| compound | elastic constant C12 [GPa], measured |
|---|---|
| KI (Fm-3m, rocksalt) | 4.3 |
| BaO (cubic, 298 K) | 45 |
| AgBr (623 K) | 25.5 |
| Ni3Al (cubic) | 148.6 |
| Al | 60.5 |
| Li2SO4(H2O) (293 K) | 17.15 |
| Si | 63.5 |
| PbMoO4 | 61.9 |
| CaCO3 (R-3c, calcite, 300 K) | 55.78 |
| (ZrO2)0.8792(Y2O3)0.1208 (cubic, 473 K) | 104.3 |
| AgBr (Fm-3m, NaCl type, adiabatic, 300 K) | 32.7 |
| Ni (fcc) | 140 |
| TbB6 (200 K) | 55 |
| RbBr (Fm-3m, NaCl structure, adiabatic, 4.2 K) | 4.74 |
| CsBr (298 K) | 8.07 |
| Li (298 K) | 11.44 |
| LiI (cubic, 298 K) | 14 |
| GaSb (adiabatic, 298 K) | 40.4 |
| Al (Fm-3m, fcc, 298 K) | 61 |
| GaP (F-43m, zincblende, n-type, 1-8e16 cm-3, 300 K) | 62.53 |
| (ZrO2)0.8(Y2O3)0.2 (cubic) | 123 |
| Al65Cu20Fe15 (icosahedral quasicrystal, 298 K) | 59.1 |
| Ne (Fm-3m, fcc, 24.3 K) | 0.74 |
| Ge (298 K) | 48.3 |
| NaI | 9 |
| Cu (Fm-3m, fcc) | 121.4 |
| Ni (Fm-3m, fcc) | 153 |
| (NH4)2SO4 (orthorhombic, 293 K) | 16.51 |
| LiH (adiabatic, 7Li isotope, 0 K) | 13.9 |
| InSb | 36.5 |
| LiF (293 K) | 46 |
| Zn (P63/mmc, hcp, 500 K) | 35.1 |